By experiment, one obtains for H0.1Nb0.9 a superconducting temperature of 7.4 K.

By experiment, one obtains for La1.775Sr0.225CuO4 a superconducting temperature of 29 K.

Measurements on Hg (α, rhombohedral) yield a superconducting temperature of 4.2 K.

Measurements on Tl2Ba2Ca2Cu3O10 (I4/mmm, polycrystal, 2223) yield a superconducting temperature of 116 K.

By experiment, one obtains for Bi2Sr2Ca0.65Y0.35Cu2O8.30 (Bi-2212) a superconducting temperature of 74 K.

Measurements on Hf2Rh (annealed 2 h at 1300 °C) yield a superconducting temperature of 1.6 K.

By experiment, one obtains for Be (film, heavily disordered, vapor quenched onto substrate below 6 K) a superconducting temperature of 8.6 K.

Measurements on La1.8Sr0.2CuO4 (polycrystal, approximate) yield a superconducting temperature of 36 K.

Measurements on Tl2Ba2CaCu2O8 (Tl-2212, highest reported, ideal formula) yield a superconducting temperature of 110 K.

Measurements on PrTi2Al20 (Fd-3m, CeCr2Al20 type, approximate, inside ferroquadrupolar ordered state) yield a superconducting temperature of 0.2 K.

Measurements on LaRu3OsP12 (filled skutterudite, onset, HPHT-synthesised) yield a superconducting temperature of 7 K.

Measurements on NdRh4B4 (upper end of transition width, zero pressure) yield a superconducting temperature of 5.3 K.

By experiment, one obtains for Tl2Ba2Ca2Cu3O10 (2223, zero resistance, oxygen content 10+delta, highest reproducible value) a superconducting temperature of 127 K.

By experiment, one obtains for La0.2Y0.8B6 a superconducting temperature of 5.8 K.

By experiment, one obtains for RhTe2 a superconducting temperature of 1.5 K.

By experiment, one obtains for YBa2Cu3O6.97 (film, end of transition, onset 90.8 K, mixed a+c oriented laser-ablated film) a superconducting temperature of 88 K.

By experiment, one obtains for HoIr4B4 (CeCo4B4 type) a superconducting temperature of 2 K.

Measurements on Eu1.85Ce0.15CuO4 (I4/mmm, ceramic, T', approximate, annealed in argon, oxygen reduced by 0.04) yield a superconducting temperature of 12 K.

By experiment, one obtains for HgBa2Ca3Cu4O10 (Hg-1234) a superconducting temperature of 123 K.

By experiment, one obtains for H0.05Nb0.95 (bcc) a superconducting temperature of 7.8 K.

By experiment, one obtains for V3Au (Pm-3n, A15) a superconducting temperature of 3.2 K.

Measurements on La1.7Nd0.1Sr0.2CuO4 (onset, oxygen content 4-y) yield a superconducting temperature of 35 K.

By experiment, one obtains for CuBa2Ca3Cu4O11 a superconducting temperature of 117 K.

Measurements on NbSe3 (powder, filamentary superconductivity, compacted powder) yield a superconducting temperature of 0.9 K.

By experiment, one obtains for LaPt4Ge12 a superconducting temperature of 8.3 K.

Measurements on LaO0.54F0.46BiS2 yield a superconducting temperature of 3.1 K.

Measurements on Nb0.9Ta0.1 yield a superconducting temperature of 8.2 K.

By experiment, one obtains for PtTi3 (Pm-3n, A15) a superconducting temperature of 0.58 K.

Measurements on HoMo6S8 (R-3, Chevrel phase, rhombohedral) yield a superconducting temperature of 2.2 K.

By experiment, one obtains for In3.3Mo15Se19 (P63/m) a superconducting temperature of 1.9 K.

By experiment, one obtains for Zr85Si15 (amorphous) a superconducting temperature of 2.6 K.

By experiment, one obtains for Rh5P4 (orthorhombic) a superconducting temperature of 1.2 K.